- C (diamond, purest material available, drift, 300 K): electron mobility (measured) 1800 cm²/(V s)
- In2O3 (film, Ti-doped, pulsed laser deposited): electron mobility (measured) 159 cm²/(V s)
- ZnO (film, 7.9e+18 carriers per cm³, n-type, N-doped (0.3% NH3 flow), annealed in N2 at 800 C, Hall): electron mobility (measured) 15 cm²/(V s)
- C (diamond, approximate, low field, intrinsic or lightly doped; literature values vary strongly, 300 K): electron mobility (measured) 1900 cm²/(V s)
- GaAs (4e+17 carriers per cm³, n-type, Te-doped, Hall, 300 K): electron mobility (measured) 3000 cm²/(V s)
- InGaO3 (amorphous, film, 1e+18 carriers per cm³, approximate, 50% Ga ion content, Hall): electron mobility (measured) 1 cm²/(V s)
- HgIn2Te4 (3e+15 carriers per cm³, n-type): electron mobility (measured) 200 cm²/(V s)
- GaN (film, 1e+17 carriers per cm³, n-type, not intentionally doped, approximate value, Hall): electron mobility (measured) 130 cm²/(V s)
- Al0.2Ga0.8As (film, MBE, Si-doped 1e18 cm-3, approximate, Hall, 298 K): electron mobility (measured) 950 cm²/(V s)
- Cd2GeO4 (amorphous): electron mobility (measured) 12 cm²/(V s)
- Si (doping 1e16 cm-3, 298 K): electron mobility (measured) 1100 cm²/(V s)
- InP (3e+07 carriers per cm³, semi-insulating, Fe-doped, 300 K): electron mobility (measured) 2400 cm²/(V s)
- GaAs (film, 2.6e+14 carriers per cm³, undoped n-type vapour-grown epitaxial layer; carrier density at 300 K, Hall, 77 K): electron mobility (measured) 86000 cm²/(V s)
- PbSe (purest material, drift, 300 K): electron mobility (measured) 1000 cm²/(V s)
- Al0.25In0.75N (film, 8e+19 carriers per cm³, RF reactive magnetron sputtered near 300 °C): electron mobility (measured) 2 cm²/(V s)
- Si (film, 2.8e+19 carriers per cm³, P-doped plasma-CVD, annealed at 600 C, 340 nm thick, vacancy-rich, Hall, 298 K): electron mobility (measured) 57 cm²/(V s)
- GeSe2 (amorphous, at 10^3 V/cm, dispersive transport, drift, 298 K): electron mobility (measured) 0.14 cm²/(V s)
- Ag (300 K): electron mobility (measured) 52 cm²/(V s)
- AlP (zincblende, drift, 300 K): electron mobility (measured) 60 cm²/(V s)
- Ge (Fd-3m, diamond, intrinsic, drift, 300 K): electron mobility (measured) 3900 cm²/(V s)
- HgS (P3221, α, in the basal plane): electron mobility (measured) 13 cm²/(V s)
- Bi2Te3 (film, n-type, MBE-grown, in the basal plane): electron mobility (measured) 120 cm²/(V s)
- GaN (wurtzite, 298 K): electron mobility (measured) 900 cm²/(V s)
- ZnO (film, 9.3e+19 carriers per cm³, Al-doped, RF sputtered at 150 W): electron mobility (measured) 0.25 cm²/(V s)
- GaAs (lattice mobility, 298 K): electron mobility (measured) 8600 cm²/(V s)
- Si (film, polycrystalline film, n-type, furnace-annealed, highest phosphorus doping, approximate): electron mobility (measured) 30 cm²/(V s)
- GaAs (film, 1e+14 carriers per cm³, n-type epitaxial film, MOVPE on GaAs, Hall, 77 K): electron mobility (measured) 147000 cm²/(V s)
- B0.02Ga0.98N: electron mobility (measured) 300 cm²/(V s)
- In2O3 (film, 3.5e+20 carriers per cm³, Sn-doped 7 wt%, sol-gel dip-coated, annealed in N2 at 300 C): electron mobility (measured) 45 cm²/(V s)
- Cd0.988In0.012Cr2Se4 (Fd-3m, spinel, n-type, In-doped, resistivity 2.3 ohm cm, Hall, 300 K): electron mobility (measured) 1.4 cm²/(V s)
- GaN (film, 9e+16 carriers per cm³, undoped n-type, as-grown by MOCVD on sapphire, Hall, 298 K): electron mobility (measured) 96 cm²/(V s)
- Ga2Te3 (sphalerite, 298 K): electron mobility (measured) 50 cm²/(V s)